Bi2GaNbO7's band gap is 2.75 eV.

The band gap of niobium dioxide is 0.88 eV.